Measured properties

## LuAlO3 (Pnma, perovskite, Ce-doped)
Experimental results
density: 8.3 g/cm³

## SiC (nominal value, 300 K)
Experimental results
density: 3.2 g/cm³

## CaAl(OH)2(PO4)(H2O) (foggite)
Experimental results
density: 2.78 g/cm³

## Sb2S3 (293 K)
Experimental results
density: 4.6 g/cm³

## MgAlBO4 (sinhalite, natural gem, 298 K)
Experimental results
density: 3.45 g/cm³

## Tb (hcp, 297 K)
Experimental results
density: 8.23 g/cm³

## I (printed as specific gravity)
Experimental results
density: 4.95 g/cm³

## Cs4Ge4S10(H2O)3 (monoclinic, experimental density)
Experimental results
density: 3.04 g/cm³

## BaBr2 (Eu-doped)
Experimental results
density: 4.78 g/cm³

## SiO2 (low tridymite, monoclinic, 293 K)
Experimental results
density: 2.27 g/cm³

## Cu2SrGeS4 (trigonal, directly measured density)
Experimental results
density: 4 g/cm³

## SiC
Experimental results
density: 3.23 g/cm³

## P2O5 (O′ (orthorhombic))
Experimental results
density: 2.89 g/cm³

## MoSi2
Experimental results
density: 6.24 g/cm³

## Ge (Fd-3m, diamond, 293.2 K)
Experimental results
density: 5.36 g/cm³

## Na3BN2 (monoclinic, X-ray density from lattice parameters)
Experimental results
density: 2.15 g/cm³

## NaAlSiO4 (high nepheline, orthorhombic, 293 K)
Experimental results
density: 2.47 g/cm³

## LiBaF3 (cubic, X-ray density, 293 K)
Experimental results
density: 5.237 g/cm³

## SnO2
Experimental results
density: 6.8 g/cm³

## NaF (Fm-3m, villiaumite, specific gravity of mineral)
Experimental results
density: 2.79 g/cm³

## CaLiAl2(Si2BeAl)O10(OH)2 (bityite, directly measured, natural sample)
Experimental results
density: 3.05 g/cm³

## Ar (solid, 4 K)
Experimental results
density: 1.77 g/cm³

## GeO2 (hexagonal, α-quartz type)
Experimental results
density: 4.228 g/cm³

## BiI3 (293 K)
Experimental results
density: 5.7 g/cm³